In the laboratory, Fe (elastic, 0 K) shows a Debye temperature of 477 K.

In the laboratory, Pb (fit to heat capacity over whole temperature range, calorimetric) shows a Debye temperature of 88 K.

In the laboratory, ZnSiAs2 (I-42d, chalcopyrite, 0 K value, calorimetric) shows a Debye temperature of 347 K.

According to lab measurements, Pb has a Debye temperature of 94 K.

In the laboratory, RbCl shows a Debye temperature of 194 K.

In the laboratory, Pt (from specific heat at half the Dulong-Petit value, calorimetric) shows a Debye temperature of 230 K.

In the laboratory, Hf0.5Ta0.5 shows a Debye temperature of 209 K.

In the laboratory, Ti5Si3 shows a Debye temperature of 506 K.

In the laboratory, Rb shows a Debye temperature of 58 K.

According to lab measurements, Fe (fitted to heat capacity curve, calorimetric) has a Debye temperature of 453 K.

According to lab measurements, Nb3Ga (Pm-3n, A15, T→0 limit) has a Debye temperature of 280 K.

According to lab measurements, Sn (I41/amd, polycrystal, white tin, from resistance ratio between 293 and 78 K, resistivity, 78 to 293 K) has a Debye temperature of 200 K.